## Ag
Measured results
work function: 4.6 eV

## Ag (effective work function)
Measured results
work function: 4.1 eV

## CeB6 ((100) face, effective work function, zero-field, activated at 1923 K, 1873 K)
Measured results
work function: 3 eV

## Ag ((100) face)
Measured results
work function: 4.6 eV

## Nb (Richardson plot value with fitted A, 1438 to 1980 K)
Measured results
work function: 4 eV

## Cd
Measured results
work function: 4.2 eV

## LaB6 (Pm-3m, approximate, quoted with emission constant 29 A/cm2K2)
Measured results
work function: 2.7 eV

## Sn
Measured results
work function: 4.5 eV

## Ba
Measured results
work function: 2.5 eV

## Pt ((331) face)
Measured results
work function: 5.1 eV